{"formula": "Si (acceptor, substitutional, for Ga)", "source": "lab-measured", "defect level above the valence band [meV]": 72}
{"formula": "GaAs (acceptor, for Mg, 5 K)", "source": "lab-measured", "defect level above the valence band [meV]": 28.4}
{"formula": "SiC (P63mc, 4H, acceptor, cubic Si site, for Al)", "source": "lab-measured", "defect level above the valence band [meV]": 201}
{"formula": "SiC (P63mc, 6H, acceptor, cubic site, for Ga)", "source": "lab-measured", "defect level above the valence band [meV]": 333}
{"formula": "SiC (R3m, 15R, acceptor, c-site, for B, 77 K)", "source": "lab-measured", "defect level above the valence band [meV]": 700}
{"formula": "CdTe (acceptor complex, approximate, from shift of donor-acceptor pair band, for As-D complex, 1.8 K)", "source": "lab-measured", "defect level above the valence band [meV]": 71}
{"formula": "GaAs (acceptor on Ga site, ground state, for Be)", "source": "lab-measured", "defect level above the valence band [meV]": 30}
{"formula": "Al0.15Ga0.85N (film, acceptor, activation energy in Mg-doped layer, for Mg)", "source": "lab-measured", "defect level above the valence band [meV]": 250}
{"formula": "CdTe (acceptor, Te site, (0/-), for Sb)", "source": "lab-measured", "defect level above the valence band [meV]": 103}
{"formula": "Ge (acceptor, ground-state ionization energy, for In)", "source": "lab-measured", "defect level above the valence band [meV]": 11.99}
{"formula": "FeSi2 (Cmce, β, acceptor, Fe site, second of two levels, for Cr)", "source": "lab-measured", "defect level above the valence band [meV]": 130}
{"formula": "GaAs (double acceptor, 0/- level, Ga on As site, for Ga antisite)", "source": "lab-measured", "defect level above the valence band [meV]": 78}
{"formula": "GaAs (film, substitutional shallow acceptor, for C)", "source": "lab-measured", "defect level above the valence band [meV]": 25}
{"formula": "Ge (acceptor, neutral, substitutional, for B)", "source": "lab-measured", "defect level above the valence band [meV]": 10.47}
{"formula": "ZnSe (acceptor, for As)", "source": "lab-measured", "defect level above the valence band [meV]": 110}
{"formula": "GaAs (acceptor, NA = 4e16 cm-3, taking gap as 1.521 eV, for Cd, 20 K)", "source": "lab-measured", "defect level above the valence band [meV]": 34.5}
{"formula": "CdTe (acceptor complex, approximate, from shift of donor-acceptor pair band, for P-D complex, 1.8 K)", "source": "lab-measured", "defect level above the valence band [meV]": 45}
{"formula": "C (diamond, acceptor, ground state, for B)", "source": "lab-measured", "defect level above the valence band [meV]": 370}
{"formula": "Si (acceptor, Al-doped Si, Poole-Frenkel corrected, assuming temperature-independent capture cross section, for Cd-related centre Cd(Al1))", "source": "lab-measured", "defect level above the valence band [meV]": 195}
{"formula": "GaAs (acceptor, for Be)", "source": "lab-measured", "defect level above the valence band [meV]": 28}
{"formula": "Si (acceptor, for Ga)", "source": "lab-measured", "defect level above the valence band [meV]": 74.16}
{"formula": "Si (neutral acceptor, ionization energy, for B)", "source": "lab-measured", "defect level above the valence band [meV]": 45}
{"formula": "SiC (deep boron-related centre, for B)", "source": "lab-measured", "defect level above the valence band [meV]": 650}
{"formula": "C (Fd-3m, diamond, acceptor, substitutional, dilute concentration, for B)", "source": "lab-measured", "defect level above the valence band [meV]": 370}
{"formula": "ZnTe (acceptor, for Ag)", "source": "lab-measured", "defect level above the valence band [meV]": 121}
{"formula": "InP (acceptor, for Hg)", "source": "lab-measured", "defect level above the valence band [meV]": 95}
{"formula": "AlN (acceptor, activation energy, for Mg)", "source": "lab-measured", "defect level above the valence band [meV]": 630}
{"formula": "GaP (acceptor on Ga site, low concentration, for Cd)", "source": "lab-measured", "defect level above the valence band [meV]": 102}
{"formula": "Si (donor, thermal emission activation energy, for Co)", "source": "lab-measured", "defect level above the valence band [meV]": 377}
{"formula": "CdTe (substitutional acceptor, for Cu)", "source": "lab-measured", "defect level above the valence band [meV]": 147}
{"formula": "SiC (P63mc, 6H, acceptor, hexagonal-like site, for Al)", "source": "lab-measured", "defect level above the valence band [meV]": 239}
{"formula": "GaAs (shallow acceptor, for Mg, 20 K)", "source": "lab-measured", "defect level above the valence band [meV]": 28.7}